When Yb2O3 (cubic) is measured, the melting point is 2708.2 K.
When YF3 is measured, the melting point is 1408 K.
Researchers measured Ga2Te5 (incongruent) and found that its melting point is 768 K.
When CO2 (solid) is measured, the melting point is 217 K.
When H2S is measured, the melting point is 187.68 K.
Researchers measured CeO2 and found that its melting point is 2750 K.
When Pu (I) is measured, the melting point is 913 K.
Researchers measured Li2TiO3 and found that its melting point is 1809 K.
Researchers measured Y2O3 (body-centred cubic) and found that its melting point is 2683 K.
When CS2 (triple point) is measured, the melting point is 161.1 K.
Researchers measured TlBr0.42I0.58 (KRS-5, nominal composition) and found that its melting point is 688 K.
When NiS (β) is measured, the melting point is 1253 K.
Researchers measured V (Im-3m, bcc) and found that its melting point is 2175 K.
Researchers measured NaNH2 and found that its melting point is 481 K.
When Cu3AsTe4 (approximate) is measured, the melting point is 600 K.
Researchers measured Cu2S and found that its melting point is 1393 K.
Researchers measured OsF4 and found that its melting point is 503.15 K.
When AsF5 is measured, the melting point is 192.9 K.
When Ti (Im-3m, β (bcc, A2)) is measured, the melting point is 1939 K.
Researchers measured Sn (film, electrodeposited) and found that its melting point is 505 K.
When Ir is measured, the melting point is 2725 K.
Researchers measured Mg17Al12 and found that its melting point is 728 K.
When Mg2Sn is measured, the melting point is 1044.6 K.
When PtF6 (cubic) is measured, the melting point is 334.45 K.